Experiments find that BiCo2BP2O10 has a unit cell of a = 5.078 Å, b = 11.289 Å, c = 6.402 Å.
Experiments find that Na2S (Fm-3m, antifluorite) has a unit cell of a = 6.539 Å.